- Ni (at 484 nm, 298 K): refractive index (experimental) 1.71
- KF (visible light, 298 K): refractive index (experimental) 1.36
- RbH2PO4 (at 589 nm, tetragonal, in the basal plane): refractive index (experimental) 1.5078
- LiNaSiO3 (at 589 nm, orthorhombic, greatest principal value): refractive index (experimental) 1.571